composition & method & Poisson's ratio \\
\hline
Ce (γ) & experiment & 0.25 \\
Te (polycrystal) & experiment & 0.33 \\
CsCl (adiabatic, Hill average of single-crystal elastic constants, 298 K) & experiment & 0.27 \\
ZrC & experiment & 0.19 \\